## CrO2 (P42/mnm, rutile, first-order constant K1, 298 K)
Experimental results
magnetic anisotropy constant: 0.025 MJ/m³

## Fe (film, 2 nm layer in multilayer, reduced by thinness)
Experimental results
magnetic anisotropy constant: 0.033 MJ/m³

## Fe7S8 (NiAs-type)
Experimental results
magnetic anisotropy constant: 0.32 MJ/m³

## Gd22Tb4Fe74 (amorphous, film, perpendicular anisotropy of film)
Experimental results
magnetic anisotropy constant: 0.04 MJ/m³